BaSO4 (powder, barite, pigment, mean index) was studied experimentally, and its refractive index equals 1.64.
KAlSi3O8 (microcline, orientation-averaged, visible, relative to air) was studied experimentally, and its refractive index equals 1.52.
As measured, PuF4 (at 589 nm, ZrF4 type, least principal value) is found to have a refractive index of 1.577.
Li2SO4(H2O) (at 667.8 nm, least principal value, 298 K) was studied experimentally, and its refractive index equals 1.4593.
SiC (P63mc, at 589 nm, moissanite, hexagonal, Z = 6, along c) was studied experimentally, and its refractive index equals 2.697.
NaBeCaSi2O6F (at 589 nm, leucophane, least principal value) was studied experimentally, and its refractive index equals 1.57.
As measured, BaTiO3 (at 633 nm, tetragonal 4mm, along c) is found to have a refractive index of 2.36.
As measured, BeO (P63mc, at 589 nm, bromellite, greatest principal value) is found to have a refractive index of 1.735.
ZrO2 (film, at 550 nm, ion-assisted deposition with oxygen backfill, near full density) was studied experimentally, and its refractive index equals 2.15.
As measured, NaI (at 410 nm, Tl-doped, at emission maximum) is found to have a refractive index of 1.85.
As measured, NaCl (Fm-3m, at 2000 nm, rock salt) is found to have a refractive index of 1.52.
As measured, (Pb3MgNb2O9)0.20667(PbTiO3)0.38 (at 587.6 nm, in the basal plane, 298 K) is found to have a refractive index of 2.644.
GaSb (at 2200 nm) was studied experimentally, and its refractive index equals 3.8.
As measured, Ca(OH)2 (at 589 nm, trigonal, along c) is found to have a refractive index of 1.547.
As measured, KIO3 (at 589 nm, triclinic, least principal value, 298 K) is found to have a refractive index of 1.6959.
In0.53Ga0.47As (film, at 546.1 nm) was studied experimentally, and its refractive index equals 4.216.
As measured, TiS2 is found to have a refractive index of 3.7.
As measured, K2Ca(VO3)4(H2O)7 (at 589 nm, orthorhombic, middle principal value) is found to have a refractive index of 1.737.
As measured, Mg2P2O7 (mean refractive index) is found to have a refractive index of 1.6.
CaCO3 (Pnma, at 589 nm, aragonite, E parallel to c axis, least principal value) was studied experimentally, and its refractive index equals 1.53.
As measured, Ba5(PO4)3Cl (at 589 nm, in the basal plane) is found to have a refractive index of 1.701.
As measured, Fe2(SO4)3(H2O)9 (at 589 nm, coquimbite, in the basal plane) is found to have a refractive index of 1.5519.
Sn (Fd-3m, at 1000 nm, gray) was studied experimentally, and its refractive index equals 4.7.
As measured, SiC (at 589 nm, α, hexagonal, along c) is found to have a refractive index of 2.69.